{"formula": "GaAs (film, 1e+15 carriers per cm³, p-type, ALD grown at 630 C, new susceptor, Hall, 298 K)", "source": "experimental", "hole mobility [cm²/(V s)]": 280}